Laboratory data

- EuO (Fm-3m, rock salt, undoped, insulating): magnetic order (lab-measured) ferromagnetic
- GdZn (Pm-3m, CsCl type): magnetic order (lab-measured) ferromagnetic
- GdCo2 (Laves phase): magnetic order (lab-measured) ferrimagnetic
- MnSeO4: magnetic order (lab-measured) antiferromagnetic